Reported measurements

When CuGaSe2 (I-42d, chalcopyrite, p-type) is measured, the hole mobility is 20 cm²/(V s). When Te is measured, the hole mobility is 550 cm²/(V s).